Laboratory data

| compound | hole mass [m_e], measured |
|---|---|
| Ga0.47In0.53As (heavy hole, along [001]) | 0.465 |
| Bi0.92Sb0.08 (p-type, T-point holes, in the basal plane) | 0.12 |
| GaP (zincblende, heavy holes) | 0.67 |
| PbS | 0.085 |